Experimental results

## Sr (atomisation enthalpy at 298 K, 298 K)
Measured results
cohesive energy: 164.4 kJ/mol

## Al (atomization enthalpy of standard state, 298 K)
Measured results
cohesive energy: 329.7 kJ/mol

## Al (extrapolated to the melting point)
Measured results
cohesive energy: 315 kJ/mol

## In (atomisation enthalpy at 298.15 K, 298 K)
Measured results
cohesive energy: 243.3 kJ/mol

## Cr (sublimation enthalpy at 298 K, 298 K)
Measured results
cohesive energy: 397.5 kJ/mol

## Li (enthalpy of formation of the monatomic gas at 298 K, 298 K)
Measured results
cohesive energy: 159.3 kJ/mol

## Al (atomisation enthalpy at 298 K, from the element's standard state, 298 K)
Measured results
cohesive energy: 329.7 kJ/mol

## Ba (enthalpy of atomisation at 298.15 K, 298 K)
Measured results
cohesive energy: 180 kJ/mol

## Mn (atomisation enthalpy at 298 K, 298 K)
Measured results
cohesive energy: 283.3 kJ/mol

## V (standard sublimation enthalpy)
Measured results
cohesive energy: 512.5 kJ/mol

## K (standard enthalpy of sublimation)
Measured results
cohesive energy: 89.1 kJ/mol

## Al (atomisation enthalpy at 298 K from standard-state element, 298 K)
Measured results
cohesive energy: 330.9 kJ/mol

## Gd (hcp, atomization enthalpy at 298.15 K, not 0 K, 298.15 K)
Measured results
cohesive energy: 397.5 kJ/mol

## Po (atomisation enthalpy at 298 K, 298 K)
Measured results
cohesive energy: 146 kJ/mol

## Mn (sublimation enthalpy)
Measured results
cohesive energy: 286 kJ/mol

## Tm
Measured results
cohesive energy: 247 kJ/mol

## Cu (fcc, heat of atomization)
Measured results
cohesive energy: 339 kJ/mol

## Pb (heat of sublimation)
Measured results
cohesive energy: 195.3 kJ/mol

## Os
Measured results
cohesive energy: 788 kJ/mol

## Ge (enthalpy of atomisation at 298 K, from standard state, 298 K)
Measured results
cohesive energy: 374.5 kJ/mol

## Pd (Fm-3m, fcc, enthalpy of formation of monatomic gas)
Measured results
cohesive energy: 377 kJ/mol

## W (enthalpy of atomisation)
Measured results
cohesive energy: 849 kJ/mol

## Pb (standard enthalpy of vaporization to monatomic gas at 298 K, 298 K)
Measured results
cohesive energy: 195 kJ/mol

## V (enthalpy of atomization at 298 K, 298 K)
Measured results
cohesive energy: 514 kJ/mol

## Na (standard atomisation enthalpy at 298 K, 298.15 K)
Measured results
cohesive energy: 108.7 kJ/mol

## Os (atomisation enthalpy at 298 K, from standard state, 298 K)
Measured results
cohesive energy: 783 kJ/mol

## C (Fd-3m, diamond, approximate, sublimation enthalpy to monatomic gas)
Measured results
cohesive energy: 710 kJ/mol

## Sn (I41/amd, tetragonal, heat of atomization at 298 K, 298 K)
Measured results
cohesive energy: 302 kJ/mol

## Sn (formation enthalpy of monatomic gas)
Measured results
cohesive energy: 300.7 kJ/mol

## C (graphite, standard sublimation enthalpy to atoms at 298 K, 298 K)
Measured results
cohesive energy: 716.68 kJ/mol

## Po (atomisation enthalpy at 298 K, 298 K)
Measured results
cohesive energy: 144 kJ/mol

## Na (enthalpy of sublimation)
Measured results
cohesive energy: 108.4 kJ/mol